Laboratory data

formula & method & magnetic order \\
\hline
FePS3 (film, two-dimensional layer) & experiment & antiferromagnetic \\
NaMnF3 (orthorhombic perovskite, canted) & experiment & antiferromagnetic \\
ErRh4B4 (re-entrant normal state below 0.71 K) & experiment & ferromagnetic \\
Fe7S8 (annealed, ordered iron vacancies) & experiment & ferrimagnetic \\
LaMn2Ge2 (I4/mmm, ThCr2Si2 type) & experiment & ferromagnetic \\
UIrGe (Pnma, TiNiSi type, non-collinear) & experiment & antiferromagnetic \\
Fe70Ru30 (P63/mmc, ε (hcp)) & experiment & antiferromagnetic \\
K2FeF4 (collinear two-sublattice, quasi-two-dimensional) & experiment & antiferromagnetic \\
La0.5Ca0.5MnO3 (CE-type, charge-ordered state) & experiment & antiferromagnetic \\
Fe3BO6 (Pnma, canted, weak ferromagnetic moment along [100] below spin reorientation) & experiment & antiferromagnetic \\
EuTe2 & experiment & antiferromagnetic \\
CeRu2Ge2 & experiment & ferromagnetic \\
Mn0.89Cu0.11CoGe (P63/mmc, polycrystal, hexagonal Ni2In type, melt-spun ribbon, as-quenched) & experiment & ferromagnetic \\
Fe (film, fcc, ultrathin epitaxial film on Cu(100), 4-11 monolayers) & experiment & antiferromagnetic \\
TbSb (cubic) & experiment & antiferromagnetic \\
RbO2 (CaC2 type) & experiment & antiferromagnetic \\
Tb0.3Y0.7Ag (cubic, commensurate and incommensurate components, finite correlation range) & experiment & antiferromagnetic \\
ErVO3 (orthorhombic perovskite) & experiment & antiferromagnetic \\
TiCoSn & experiment & ferromagnetic \\
La0.35Ca0.65MnO3 & experiment & antiferromagnetic \\
ZnCr2O4 (spinel) & experiment & antiferromagnetic \\
LaFeO3 (orthorhombic perovskite, canted G-type) & experiment & antiferromagnetic \\
CeIr2Sn2 & experiment & antiferromagnetic \\
Sr2CrWO6 (film, double perovskite, on SrTiO3 substrate) & experiment & ferrimagnetic \\